Measured properties

compound, source, melting point [K]
"Fe (ingot iron, 99.9+%)", measured, 1808
MgAl2O4 (approximate), measured, 2405
Ho, measured, 1735
CdGeP2 (approximate), measured, 1060